Measured properties

- Ti5Si3 (hexagonal, along a): linear thermal expansion coefficient (measured) 7.03 10⁻⁶/K
- Mg (along c, 293 to 373 K): linear thermal expansion coefficient (measured) 26.4 10⁻⁶/K
- Fe (200 K): linear thermal expansion coefficient (measured) 10.4 10⁻⁶/K
- Cu (approximate, 293 to 373 K): linear thermal expansion coefficient (measured) 16.6 10⁻⁶/K
- Zn (273 to 373 K): linear thermal expansion coefficient (measured) 26.3 10⁻⁶/K
- Na2SiO3 (amorphous): linear thermal expansion coefficient (measured) 22 10⁻⁶/K
- Fe2(MoO4)3 (orthorhombic Sc2(WO4)3 type, along b, 813 to 1073 K): linear thermal expansion coefficient (measured) 4.57 10⁻⁶/K
- USi3 (293 to 1223 K): linear thermal expansion coefficient (measured) 16.3 10⁻⁶/K
- Ni (moderate temperatures, up to 400 F): linear thermal expansion coefficient (measured) 13 10⁻⁶/K
- Ge (20 K): linear thermal expansion coefficient (measured) -0.0235 10⁻⁶/K
- VSi2 (1043 to 1343 K): linear thermal expansion coefficient (measured) 14.65 10⁻⁶/K
- Sn (I41/amd, β, along a): linear thermal expansion coefficient (measured) 15.4 10⁻⁶/K
- Mo2C (β, mean): linear thermal expansion coefficient (measured) 7.8 10⁻⁶/K
- La2Mo1.7W0.3O9 (ceramic, 623 to 1073 K): linear thermal expansion coefficient (measured) 19.8 10⁻⁶/K
- Si3N4: linear thermal expansion coefficient (measured) 1.6 10⁻⁶/K
- ZrB2 (P6/mmm, C32): linear thermal expansion coefficient (measured) 6.83 10⁻⁶/K
- CaHfO3 (298 to 773 K): linear thermal expansion coefficient (measured) 6.12 10⁻⁶/K
- Zr0.9Y0.2O2.1 (cubic, ZrO2-10 mol% Y2O3, 293 to 2073 K): linear thermal expansion coefficient (measured) 10.5 10⁻⁶/K
- (ZrO)2P2O7 (293 to 1273 K): linear thermal expansion coefficient (measured) 1 10⁻⁶/K
- ThO2 (cubic, 293 to 1073 K): linear thermal expansion coefficient (measured) 9.2 10⁻⁶/K
- Al (600 K): linear thermal expansion coefficient (measured) 28.3 10⁻⁶/K
- CrB2 (P6/mmm, AlB2 type): linear thermal expansion coefficient (measured) 10.5 10⁻⁶/K
- Er (polycrystal, recommended values, 293 K): linear thermal expansion coefficient (measured) 9.4 10⁻⁶/K
- Al(OH)3 (hydrargillite, principal expansion coefficient, inclined to layers, along principal axis 1): linear thermal expansion coefficient (measured) 38 10⁻⁶/K
- Cs (solid, below melting point): linear thermal expansion coefficient (measured) 97 10⁻⁶/K
- Al2O3 (ceramic, 99.5% Al2O3 substrate, 298 to 573 K): linear thermal expansion coefficient (measured) 6.7 10⁻⁶/K
- MgSiO3 (Pbca, enstatite, 573 to 973 K): linear thermal expansion coefficient (measured) 12 10⁻⁶/K
- Re (hcp): linear thermal expansion coefficient (measured) 6.8 10⁻⁶/K
- Co0.900Ni0.100 (303 to 373 K): linear thermal expansion coefficient (measured) 12.61 10⁻⁶/K
- Pb0.884Cd0.116Te (powder, smoothed fit to measured a(T), 80 K): linear thermal expansion coefficient (measured) 18.5 10⁻⁶/K
- RbBr (Fm-3m, NaCl structure, 800 K): linear thermal expansion coefficient (measured) 57.7 10⁻⁶/K
- Al2SiO5 (kyanite, along a, 298 to 1073 K): linear thermal expansion coefficient (measured) 7.7 10⁻⁶/K